By experiment, one obtains for MnF2 (P42/mnm, rutile, 300 K) an elastic constant C44 of 31.85 GPa. Measurements on Cu yield an elastic constant C44 of 75.2 GPa. Measurements on Cu0.72Zn0.28 (α, 72% Cu) yield an elastic constant C44 of 72 GPa. Measurements on Al2SiO5 (sillimanite) yield an elastic constant C44 of 122 GPa. By experiment, one obtains for KF (300 K) an elastic constant C44 of 12.5 GPa. Measurements on LiH (7Li isotope, adiabatic, 298 K) yield an elastic constant C44 of 46.37 GPa. By experiment, one obtains for KCl (80 K) an elastic constant C44 of 6.64 GPa. By experiment, one obtains for Tb (300 K) an elastic constant C44 of 21.75 GPa. Measurements on SrF2 (cubic, 300 K) yield an elastic constant C44 of 31.28 GPa. By experiment, one obtains for Mg (P63/mmc, hcp, 160 K) an elastic constant C44 of 17.68 GPa. By experiment, one obtains for V (cubic, 293 K) an elastic constant C44 of 42.6 GPa. Measurements on ZnO (hexagonal, class 6mm) yield an elastic constant C44 of 42.47 GPa.